As measured, Ca(IO3)2 (288 K) is found to have a density of 4.519 g/cm³.
As measured, Ni9Sb2S8 (tucekite, tetragonal) is found to have a density of 6.14 g/cm³.
As measured, TiC (293 K) is found to have a density of 4.91 g/cm³.
Pb(Co0.33Nb0.67)O3 (perovskite-type) was studied experimentally, and its density equals 8.481 g/cm³.
As measured, KAl2(PO4)2OH(H2O)4 (minyulite) is found to have a density of 2.45 g/cm³.
As measured, Fe2O3 (R-3c, hematite (α)) is found to have a density of 5.28 g/cm³.
Ba7Ga8Sb8 (hexagonal, calculated from X-ray cell, 120 K) was studied experimentally, and its density equals 5.96 g/cm³.
As measured, CaBe2(PO4)2 (Pmmm, hurlbutite, directly measured, natural mineral) is found to have a density of 2.877 g/cm³.
HgIn2Te4 (tetragonal, chalcopyrite type, calculated from lattice parameters) was studied experimentally, and its density equals 6.595 g/cm³.
Sb2O3 was studied experimentally, and its density equals 5.6 g/cm³.
As measured, U (β) is found to have a density of 18.11 g/cm³.
SiO2 (β-cristobalite) was studied experimentally, and its density equals 2.194 g/cm³.
Ca3Fe2Si3O12 (andradite garnet) was studied experimentally, and its density equals 3.8 g/cm³.
As measured, TlPrTe2 (R-3m, α-NaFeO2 type) is found to have a density of 6.76 g/cm³.
As measured, PtO2 is found to have a density of 11.8 g/cm³.
LaBr3 (hexagonal, 298 K) was studied experimentally, and its density equals 5.1 g/cm³.
As measured, NiSO4(NH4)2SO4(H2O)6 is found to have a density of 1.93 g/cm³.
As measured, Dy (Im-3m, β bcc, 1654 K) is found to have a density of 8.23 g/cm³.
Al (wire, given as specific gravity) was studied experimentally, and its density equals 2.71 g/cm³.
As measured, SiC (theoretical (fully dense)) is found to have a density of 3.21 g/cm³.
As measured, Eu3Fe5O12 (garnet, 298 K) is found to have a density of 6.28 g/cm³.
W2B5 (hexagonal, from X-rays) was studied experimentally, and its density equals 13.1 g/cm³.
(UF4)2(H2O)5 (Pnma, orthorhombic) was studied experimentally, and its density equals 4.74 g/cm³.
Na2Ga2GeS6 (orthorhombic, from X-ray cell) was studied experimentally, and its density equals 2.944 g/cm³.